{"formula": "FeOOH (goethite, Fe 2p3/2, for Fe)", "source": "measured", "core-level binding energy [eV]": 711.25}
{"formula": "Cu2ZnSnS4 (3d5/2, for Sn)", "source": "measured", "core-level binding energy [eV]": 486.26}
{"formula": "BaCO3 (powder, 1s, for O)", "source": "measured", "core-level binding energy [eV]": 531.8}
{"formula": "Zr0.65Ti0.35O2 (amorphous, film, 2p3/2, for Ti)", "source": "measured", "core-level binding energy [eV]": 457}
{"formula": "Mg (2p3/2, for Mg)", "source": "measured", "core-level binding energy [eV]": 49.2}
{"formula": "Nd2O3 (O 1s, average of database entries, for O)", "source": "measured", "core-level binding energy [eV]": 530.1}
{"formula": "LaFeO3 (powder, rhombohedral perovskite, 1s, lattice oxygen, for O)", "source": "measured", "core-level binding energy [eV]": 529}
{"formula": "Al2O3 (Al 2s, catalyst support, used as internal standard, for Al)", "source": "measured", "core-level binding energy [eV]": 119.5}
{"formula": "Tl (4p3/2, for Tl)", "source": "measured", "core-level binding energy [eV]": 609}
{"formula": "Ag (3p1/2, for Ag)", "source": "measured", "core-level binding energy [eV]": 603}
{"formula": "Sb (3d5/2, relative to Fermi level, for Sb)", "source": "measured", "core-level binding energy [eV]": 527.75}
{"formula": "PbZr0.52Ti0.48O3 (film, 4f5/2, sputtered film surface, nominal target composition, for Pb)", "source": "measured", "core-level binding energy [eV]": 143.8}
{"formula": "Fe2O3 (Fe 2p3/2, for Fe)", "source": "measured", "core-level binding energy [eV]": 710.8}
{"formula": "Fe2(SO4)3 (2p, for S)", "source": "measured", "core-level binding energy [eV]": 169.3}
{"formula": "Fe2(WO4)3 (3d5/2, for W)", "source": "measured", "core-level binding energy [eV]": 1810.8}
{"formula": "CdSe (film, Se 3d5/2, relative to valence band maximum, for Se)", "source": "measured", "core-level binding energy [eV]": 52.59}
{"formula": "Si3N4 (powder, Si 2p, for Si)", "source": "measured", "core-level binding energy [eV]": 102}
{"formula": "Ho2O3 (4d5/2, for Ho)", "source": "measured", "core-level binding energy [eV]": 164.4}
{"formula": "SiO2 (amorphous, O 1s, as-received surface, for O)", "source": "measured", "core-level binding energy [eV]": 533.1}
{"formula": "Cu2S (2s, for S)", "source": "measured", "core-level binding energy [eV]": 225.3}
{"formula": "B2O3 (B 1s, for B)", "source": "measured", "core-level binding energy [eV]": 193.1}
{"formula": "Cu (2p1/2, for Cu)", "source": "measured", "core-level binding energy [eV]": 952.35}
{"formula": "Cu (2p3/2, for Cu)", "source": "measured", "core-level binding energy [eV]": 933.1}
{"formula": "UO2 (4f7/2, for U)", "source": "measured", "core-level binding energy [eV]": 380.3}
{"formula": "K2Pt(CN)4Cl2 (4f7/2, for Pt)", "source": "measured", "core-level binding energy [eV]": 76.8}
{"formula": "BiVO4 (powder, monoclinic scheelite, 2p3/2, V5+ component, for V)", "source": "measured", "core-level binding energy [eV]": 516.51}
{"formula": "Ti0.929V0.071 (α, 2p3/2, oxide layer removed, for Ti)", "source": "measured", "core-level binding energy [eV]": 454}
{"formula": "WSe2 (monolayer, 4f7/2, undoped, for W)", "source": "measured", "core-level binding energy [eV]": 33}
{"formula": "Li2CO3 (film, 1s, component of mixed surface layer on Li, LiAsF6 electrolyte, for O)", "source": "measured", "core-level binding energy [eV]": 533}
{"formula": "Bi2O3 (powder, α, 4f7/2, for Bi)", "source": "measured", "core-level binding energy [eV]": 159.3}
{"formula": "CaHPO4(H2O)2 (powder, brushite, 2s, for Ca)", "source": "measured", "core-level binding energy [eV]": 438}
{"formula": "Mg3Si2O5(OH)4 (chrysotile, 2p, C 1s at 284.80 eV, for Si, 298 K)", "source": "measured", "core-level binding energy [eV]": 102.49}